| compound | heat of adsorption [eV], experimental |
|---|---|
| Mo (polycrystal, mean desorption energy, neutrals and ions averaged, for Br) | 3.7 |
| W ((310) face, binding energy of single W adatom, for W, 20 K) | 6.7 |
| Ag ((111) face, for CO) | 0.28 |
| W ((112) face, low coverage, for K) | 3.36 |
| W ((110) face, low coverage, for Rb) | 2.61 |
| W ((100) face, single adatom binding energy, derived from desorption field relative to W adatom, for Hf) | 7.5 |
| NiO ((100) face, low coverage, vacuum-cleaved, for NO) | 0.57 |
| W (zero coverage limit, for Na) | 2.73 |
| Pt ((111) face, metal-H bond energy, per H atom relative to free atom, for H) | 2.5 |
| Mo (polycrystal, mean desorption energy from Arrhenius fit of surface lifetime, per adatom, for Br, 1350 to 1830 K) | 3.7 |
| Mo (polycrystal, mean desorption energy from Arrhenius fit of surface lifetime, per adatom, for I, 1350 to 1830 K) | 3.15 |
| Pd (zero coverage, for CO) | 1.8 |